Laboratory data

- TiO2 (Pbca, at 589 nm, brookite, yellow light, greatest principal value): refractive index (lab-measured) 2.7
- CaAl2Si6O16(H2O)4 (at 589 nm, yugawaralite, other Yugawara sample, optically negative, greatest principal value): refractive index (lab-measured) 1.5
- SiO2 (amorphous, at 230.21 nm, fused silica, 744 K): refractive index (lab-measured) 1.5
- Rh (at 729 nm): refractive index (lab-measured) 2.4
- CaSi2Al2O8(H2O)4 (at 589 nm, gismondite, middle principal value): refractive index (lab-measured) 1.5
- TiO2 (P42/mnm, at 589 nm, rutile, synthetic crystal, least principal value): refractive index (lab-measured) 2.6
- BaCO3 (at 589 nm, greatest principal value): refractive index (lab-measured) 1.7
- Y3Al5O12 (at 1064.1 nm, Nd-doped, 1.38e20 cm-3): refractive index (lab-measured) 1.8
- KAl(SO4)2 (at 589 nm, along c): refractive index (lab-measured) 1.5
- Na2S2O6(H2O)2 (at 589 nm, middle principal value): refractive index (lab-measured) 1.5
- Na2SO3 (at 589 nm): refractive index (lab-measured) 1.6
- TiO2 (P42/mnm, at 620 nm, rutile, in the basal plane): refractive index (lab-measured) 2.6
- SiO2 (at 589.3 nm, quartz, relative to air, along c, 298 K): refractive index (lab-measured) 1.6
- B (R-3m, at 1000 nm, β-rhombohedral): refractive index (lab-measured) 3
- Mg(OH)2 (at 589 nm, in the basal plane): refractive index (lab-measured) 1.6
- ZnTe (F-43m, zincblende, 300 K): refractive index (lab-measured) 2.7